In the laboratory, Si (minority-carrier trap, p-type Czochralski Si, for oxygen precipitate) shows a defect level below the conduction band of 0.17 eV.

According to lab measurements, Si (shallow donor, for As) has a defect level below the conduction band of 0.054 eV.

In the laboratory, Si (acceptor, transition to doubly negative state, for divacancy) shows a defect level below the conduction band of 0.21 eV.

According to lab measurements, GaAs (0/+ transition, As on Ga site, EL2 defect, for As antisite) has a defect level below the conduction band of 0.75 eV.

According to lab measurements, Si (quenched, float zone, for Ag) has a defect level below the conduction band of 0.51 eV.

According to lab measurements, Si (electron-irradiated, for arsenic-related defect) has a defect level below the conduction band of 0.48 eV.

In the laboratory, GaAs (donor on As site, for Se) shows a defect level below the conduction band of 0.006 eV.

According to lab measurements, InP (film, electron trap, MOCVD-grown, trap activation energy, for Fe) has a defect level below the conduction band of 0.61 eV.

In the laboratory, Si (doubly charged; As-implanted total profile, annealed 1080 °C 10 s, for divacancy) shows a defect level below the conduction band of 0.24 eV.

According to lab measurements, Ge (acceptor, electron release from doubly negative Au, for Au) has a defect level below the conduction band of 0.2 eV.

In the laboratory, GaAs (donor on As site, for Se) shows a defect level below the conduction band of 0.0058 eV.

According to lab measurements, Ge (donor, substitutional, dilute limit, for Sb) has a defect level below the conduction band of 0.0096 eV.

In the laboratory, Si (acceptor, 0/-, for Pt) shows a defect level below the conduction band of 0.23 eV.

According to lab measurements, CdSe (donor, for Se deficiency) has a defect level below the conduction band of 0.14 eV.

In the laboratory, Si (interstitial, -/0 transition, emission activation energy, for C) shows a defect level below the conduction band of 0.12 eV.

In the laboratory, Gd3Al2Ga3O12 (3+ ground state, optical photoionization threshold, approximate, for Ce) shows a defect level below the conduction band of 2.9 eV.

In the laboratory, Si (acceptor, stable pair, for FeB pair) shows a defect level below the conduction band of 0.23 eV.

In the laboratory, Si (double donor, D0 to D+, for Te) shows a defect level below the conduction band of 0.19 eV.

According to lab measurements, C (diamond, donor, for P) has a defect level below the conduction band of 0.6 eV.

In the laboratory, Si (acceptor, for vacancy-oxygen complex (A centre)) shows a defect level below the conduction band of 0.17 eV.

According to lab measurements, Si (acceptor, n-type, for Pt) has a defect level below the conduction band of 0.26 eV.

According to lab measurements, Si (n-type, for TiH3 complex) has a defect level below the conduction band of 0.5 eV.

According to lab measurements, Si (double acceptor, substitutional, for Cd) has a defect level below the conduction band of 0.45 eV.

In the laboratory, SrF2 (2+ ground state, optical photoionization threshold, for Tm, 298 K) shows a defect level below the conduction band of 2.1 eV.

According to lab measurements, Si (nitrogen-related level, float-zone n-type annealed at 750 C, for N) has a defect level below the conduction band of 0.37 eV.

In the laboratory, GaP (electron trap, thermal emission activation energy, for Zn-O nearest-neighbour pair) shows a defect level below the conduction band of 0.28 eV.

According to lab measurements, Si (double acceptor, charge transition 2-/-, for divacancy) has a defect level below the conduction band of 0.23 eV.

In the laboratory, Si (for Ti) shows a defect level below the conduction band of 0.28 eV.

In the laboratory, Si (acceptor, 0/- transition, for divacancy) shows a defect level below the conduction band of 0.41 eV.

In the laboratory, SiC (F-43m, 3C, donor, optical ionisation energy, for N) shows a defect level below the conduction band of 0.053 eV.

According to lab measurements, Si (tentative assignment to the pair, for Au-Fe pair) has a defect level below the conduction band of 0.33 eV.

In the laboratory, Si (donor, for Mn-B pair) shows a defect level below the conduction band of 0.55 eV.